composition & method & Young's modulus [GPa] \\
\hline
Al2O3 (polycrystal, corundum, 298 K) & experiment & 403 \\
W (polycrystal, wire) & experiment & 411 \\
ZrB2 (ceramic, about 99% dense, 298 K) & experiment & 491 \\
Al2O3 (ceramic, α, 99.9% pure, fine-grained) & experiment & 366 \\
Cr (Im-3m, bcc, approximate, commercially pure metal, 294 K) & experiment & 290 \\
Mo & experiment & 304 \\
B (whisker, along fibre axis) & experiment & 441 \\
Ti2AlC0.5N0.5 (MAX phase, hexagonal) & experiment & 290 \\
Mg (P63/mmc, hcp, 293 K) & experiment & 44 \\
Al2O3 (approximate) & experiment & 380 \\
Co79Al10W11 (Pm-3m, L12, Hill average of measured single-crystal constants, 5 K) & experiment & 260 \\
TiB2 (298 K) & experiment & 551 \\